Measured properties

- Si (substitutional Mn, single donor (0/+), for Mn): defect level above the valence band (measured) 0.39 eV
- Si (shallow acceptor, for Ga): defect level above the valence band (measured) 0.0767 eV
- Si (donor, 0/+, interstitial Ni with substitutional B, for Ni-B pair): defect level above the valence band (measured) 0.14 eV
- Si (donor (0/+), for C interstitial): defect level above the valence band (measured) 0.27 eV
- Si (donor, B-doped p-type, for Fe-B pair): defect level above the valence band (measured) 0.1 eV
- Ge (donor, for Au): defect level above the valence band (measured) 0.05 eV
- Si (ion-implanted, for Zn): defect level above the valence band (measured) 0.26 eV
- GaAs (acceptor, one of five levels, for Cu): defect level above the valence band (measured) 0.19 eV
- InSb (acceptor, one of two Cu levels, for Cu): defect level above the valence band (measured) 0.028 eV
- CdTe (donor (0/+), substitutional on cation site, for Fe): defect level above the valence band (measured) 0.13 eV
- Si (donor, for Fe-Ga pair): defect level above the valence band (measured) 0.2 eV
- SiC (R3m, 15R, acceptor, for Al): defect level above the valence band (measured) 0.24 eV